Reported measurements

[measured] Nb2O5: melting point = 1530 °C
[measured] CoBr2 (in N2): melting point = 678 °C
[measured] TaN (ε): melting point = 3093 °C
[measured] Y2(MoO4)3 (tetragonal): melting point = 1347 °C
[measured] Sc6Sn5 (incongruent): melting point = 1455 °C
[measured] Pt3Ti: melting point = 1953 °C
[measured] Ce2Pb4Se7 (congruent): melting point = 1075 °C
[measured] Tl3SnCl5: melting point = 318 °C
[measured] ZrRh (congruent): melting point = 1890 °C
[measured] HBr (solid): melting point = -88.5 °C
[measured] Ag2MnSnS4 (orthorhombic, incongruent): melting point = 790 °C
[measured] CsOH: melting point = 342.3 °C